Values from experiment

formula	unit cell (measured)
K4C60 (I4/mmm, bct)	a = 11.886 Å, c = 10.774 Å
Dy2Al0.8Si2.2O3.8N3.2 (tetragonal M' phase)	a = 7.655 Å, c = 4.955 Å